Laboratory data

Measurements on GaSb ((110) face, amorphous Si on GaSb(110), staggered gaps, with Si) yield a size of the valence band offset of 0.05 eV.

Measurements on InN (listed as InN/AlN, c-sapphire substrate, with AlN) yield a size of the valence band offset of 1.71 eV.

Measurements on GaAs (F-43m, zincblende, with AlAs, GaAs's edge is higher) yield a size of the valence band offset of 0.55 eV.

Measurements on Ge (Ge grown on Si, not strain-free, with Si) yield a size of the valence band offset of 0.74 eV.

Measurements on Gd2O3 (film, with Si) yield a size of the valence band offset of 2.2 eV.

By experiment, one obtains for SiO2 (amorphous, film, (111) face, face is that of the Si substrate, with Si, Si's edge is higher) a size of the valence band offset of 4.5 eV.

Measurements on AlN (with InN) yield a size of the valence band offset of 1.32 eV.

By experiment, one obtains for Ge (film, (111) face, Ge on GaAs (111)Ga (2x2), 13 A Ge, with GaAs, Ge's edge is higher) a size of the valence band offset of 0.5 eV.

Measurements on AlAs (with ZnSe, AlAs's edge is higher) yield a size of the valence band offset of 0.4 eV.

Measurements on Ga2O3 (C2/m, (-201) face, β, ALD amorphous SiO2 on crystal, with SiO2, Ga2O3's edge is higher) yield a size of the valence band offset of 0.43 eV.

Measurements on ZrO2 ((001) face, face is that of the Si substrate, with Si) yield a size of the valence band offset of 3.15 eV.

By experiment, one obtains for InSb (with Si) a size of the valence band offset of 0 eV.